Experiment gives Na6OSiO4 (at 589 nm, greatest principal value) a refractive index of 1.529. Experiment gives K2PtCl4 (at 589 nm, along c) a refractive index of 1.548. Experiments find that Si3N4 (amorphous, at 365 nm) has a refractive index of 2.09. Experiments find that CuSeO4(H2O)5 (at 589 nm, least principal value) has a refractive index of 1.549. Experiment gives Ag2S (at 589 nm) a refractive index of 3.55. Experiment gives SrHPO4 (at 589 nm, α, middle principal value) a refractive index of 1.608. Experiments find that (NH4)2O(B2O3)5(H2O)5 (at 589 nm, ammonioborite, single tabulated index) has a refractive index of 1.487. Experiment gives SiO2 (amorphous, visible range) a refractive index of 1.458. Experiments find that TiO2 (pigment, visible light) has a refractive index of 2.71. Experiments find that MgSO4(H2O)6 (C2/c, at 589 nm, hexahydrite, greatest principal value, 298 K) has a refractive index of 1.456. Experiment gives Ba2NaNb5O15 (at 632.8 nm, orthorhombic, greatest principal value, 298 K) a refractive index of 2.3222. Experiments find that PbCl2 (at 589 nm, cotunnite, anisotropic crystal) has a refractive index of 2.2172. Experiment gives CaTiSiO5 (at 589 nm, titanite, single representative index) a refractive index of 1.905. Experiment gives SiC (α, along c, 298 K) a refractive index of 2.697. Experiments find that Cr (at 700 nm, 298 K) has a refractive index of 3.84. Experiments find that LiIO3 (at 632.8 nm, in the basal plane, 298 K) has a refractive index of 1.8815. Experiment gives Al2O3 (film, at 550 nm, ion-beam-assisted deposition, unheated substrate) a refractive index of 1.67. Experiment gives UO3(H2O)2 (Pbca, at 589 nm, paraschoepite, middle principal value) a refractive index of 1.75. Experiment gives Nd(NO3)3(H2O)4 (at 589 nm, least principal value) a refractive index of 1.409. Experiment gives (HAl)0.5(UO2)2(AsO4)2(H2O)10 (at 589 nm, arsenuranospathite III, least principal value) a refractive index of 1.564. Experiments find that InP (at 632.8 nm, 298 K) has a refractive index of 3.521. Experiment gives Ca10(Si2O7)2(SiO4)(OH)2Cl2 (C2/c, at 589 nm, rustumite, greatest principal value) a refractive index of 1.651. Experiment gives Na2K7Cl9 (at 589 nm) a refractive index of 1.5. Experiment gives Ca2SiO4 (at 589 nm, larnite (β), least principal value) a refractive index of 1.707.